Measured properties

Experiments find that Dy2.333Pb0.5S4 (cubic) has a unit cell of a = 8.406 Å.
Experiments find that Ti2N (I41/amd, α, tetragonal) has a unit cell of a = 4.14 Å, c = 8.805 Å.
Experiment gives TiAg (P4/nmm, γCuTi type (B11)) a unit cell of c = 8.12 Å.
Experiments find that Na7Am6F31 (R-3, Na7Zr6F31 type) has a unit cell of a = 14.48 Å, c = 9.665 Å.
Experiments find that CaCl2(H2O)6 (J1_3 type) has a unit cell of a = 7.88 Å, c = 3.92 Å.
Experiments find that Ba0.5Pb0.5Cr2S4 (powder, hexagonal) has a unit cell of a = 21.737 Å, c = 3.44 Å.
Experiment gives La3Ni13B2 (P6/mmm, 298 K) a unit cell of a = 5.072 Å.
Experiments find that ZrAl3 (I4/mmm, ZrAl3 type (D0_23)) has a unit cell of a = 4.01 Å, c = 17.29 Å.